Experimental results

composition	linear thermal expansion coefficient (experimental) [10⁻⁶/K]
Sn (α, 100 K)	3.48
W (polycrystal, 300 to 1273 K)	4.7
H2O (ice, 223 K)	45
NiAl2O4 (spinel)	8.41
KNO3 (I, along trigonal [111] axis, along c, 398 K)	315
Pd (14 K)	0.17
TiO2 (not direction-resolved, 300 K)	7.56
Al (polycrystal, hard drawn, electrical conductor grade)	23
Cu (approximate value, 298 K)	16.6
V (6 K)	0.025
W (680 K)	4.8
C (graphite, 2000 K)	11.5
Pr (P63/mmc, α, in the basal plane, 297 K)	4.5
HfSiO4 (423 to 1573 K)	3.6
Co (298 to 1173 K)	16.7
CrB2 (along c, 300 to 600 K)	5
AlN (P63mc, wurtzite)	3.1
LiF (300 K)	34.4
Ce0.9Gd0.1O1.95 (303 to 1073 K)	12.5
Nb2O5 (from lattice parameter fit, monoclinic cell, along c, 298 to 1073 K)	5.8856
Y (along c, 297 K)	19.7
LiTaO3 (along c, 300 K)	4.2
Ir (1800 K)	10.1
U (α, orthorhombic, along [010], 298 to 398 K)	-1.5